Laboratory data

Gd2O3 (film, at 700 nm) | experimental | refractive index 1.83